As measured, Tl2Ba2Ca2Cu3O10 (ceramic, 2223, tetragonal, zero resistance; annealed 2 h at 750 C in sealed evacuated quartz; nominal Tl1.7Ba2Ca2.3Cu3Oz) is found to have a superconducting temperature of 120.6 K.
As measured, W (mean over fixed-point devices) is found to have a superconducting temperature of 0.0156 K.
As measured, YBa2Cu3O7 (film, quasi-epitaxial c-axis film, 100-500 nm thick) is found to have a superconducting temperature of 90 K.
EuBa2Cu3O7 (onset; nominal O7) was studied experimentally, and its superconducting temperature equals 94 K.
Nb0.5Zr0.5 (β solid solution, quenched, before annealing) was studied experimentally, and its superconducting temperature equals 10.2 K.
As measured, Rb2Cr3As3 (P-6m2) is found to have a superconducting temperature of 4.8 K.
As measured, Bi2Sr2CaCu2O8 (Bi-2212, prepared at 840 C in 2% O2) is found to have a superconducting temperature of 81.8 K.
La1.85Ba0.15CuO4 (ceramic, approximate value) was studied experimentally, and its superconducting temperature equals 30 K.